{"formula": "SiC (P63mc, 6H, p-type, before anneal, with W)", "source": "measured", "Schottky barrier for holes [eV]": 1.8}
{"formula": "Ge (interface Fermi level relative to valence-band maximum, with Au)", "source": "measured", "Schottky barrier for holes [eV]": 0.07}
{"formula": "Si (p-type, (111) and (100) faces, with Ag)", "source": "measured", "Schottky barrier for holes [eV]": 0.47}
{"formula": "InP (vacuum-cleaved surface, with Au, 77 K)", "source": "measured", "Schottky barrier for holes [eV]": 0.78}
{"formula": "Si ((111) face, p-type, with IrSi3)", "source": "measured", "Schottky barrier for holes [eV]": 0.12}
{"formula": "InP (with Au)", "source": "measured", "Schottky barrier for holes [eV]": 0.77}
{"formula": "Si (p-type, no interlayer, with Ni)", "source": "measured", "Schottky barrier for holes [eV]": 0.56}
{"formula": "GaAs (vacuum cleaved, with Al, 300 K)", "source": "measured", "Schottky barrier for holes [eV]": 0.5}
{"formula": "GaP (p-type, with Au)", "source": "measured", "Schottky barrier for holes [eV]": 0.96}
{"formula": "Si ((100) face, p-type Si, single-crystal orthorhombic epitaxial silicide, with GdSi2)", "source": "measured", "Schottky barrier for holes [eV]": 0.67}
{"formula": "Si (amorphous, film, a-Si:H, hydrogenated amorphous Si, p-type, no intentional insulating layer, with Yb)", "source": "measured", "Schottky barrier for holes [eV]": 0.98}
{"formula": "Si ((001) face, laterally homogeneous, image-force corrected, with PtSi)", "source": "measured", "Schottky barrier for holes [eV]": 0.24}
{"formula": "InP (interface Fermi level relative to valence-band maximum, with Au)", "source": "measured", "Schottky barrier for holes [eV]": 0.77}
{"formula": "MoSe2 (8 nm thick flake, with Ni)", "source": "measured", "Schottky barrier for holes [eV]": 0.76}
{"formula": "Si (p-type Si, with CoSi2)", "source": "measured", "Schottky barrier for holes [eV]": 0.45}
{"formula": "C (Fd-3m, diamond, with Au, 300 K)", "source": "measured", "Schottky barrier for holes [eV]": 1.7}
{"formula": "C (film, diamond, oxidised surface, boron-doped CVD layer, with Pt)", "source": "measured", "Schottky barrier for holes [eV]": 2}
{"formula": "Si (p-type, with Hf)", "source": "measured", "Schottky barrier for holes [eV]": 0.9}
{"formula": "GaP ((-1-1-1) face, p-type, chemically etched surface, with Al, 300 K)", "source": "measured", "Schottky barrier for holes [eV]": 1.1}
{"formula": "GaP (with Au, 300 K)", "source": "measured", "Schottky barrier for holes [eV]": 0.72}
{"formula": "SiC (P63mc, (0001) face, 4H, p-type, ideality 1.29, with Ni)", "source": "measured", "Schottky barrier for holes [eV]": 1.3}
{"formula": "GaAs ((100) face, p-type, chemically etched surface, with Pd, 300 K)", "source": "measured", "Schottky barrier for holes [eV]": 0.49}
{"formula": "AlAs (interface Fermi level above valence band maximum, with Au)", "source": "measured", "Schottky barrier for holes [eV]": 0.96}
{"formula": "GaAs (p-type, with Ti)", "source": "measured", "Schottky barrier for holes [eV]": 0.53}
{"formula": "C (Fd-3m, diamond, chemically cleaned surface, with Al)", "source": "measured", "Schottky barrier for holes [eV]": 2}
{"formula": "Si ((111) face, p-type, H-terminated surface, liquid Hg contact, with Hg)", "source": "measured", "Schottky barrier for holes [eV]": 0.8}
{"formula": "GaN (ion sputtered and annealed surface, with Ti)", "source": "measured", "Schottky barrier for holes [eV]": 1.8}
{"formula": "Si (p-type, epitaxial metal layer, with Al)", "source": "measured", "Schottky barrier for holes [eV]": 0.58}
{"formula": "Si (p-type Si, thermally evaporated contact, with ErSi2)", "source": "measured", "Schottky barrier for holes [eV]": 0.76}
{"formula": "Si (p-type, with Pd)", "source": "measured", "Schottky barrier for holes [eV]": 0.49}
{"formula": "InAs (Fermi level above valence maximum at interface, from Schottky barrier data, with Au)", "source": "measured", "Schottky barrier for holes [eV]": 0.47}
{"formula": "GaSe (with Au)", "source": "measured", "Schottky barrier for holes [eV]": 0.52}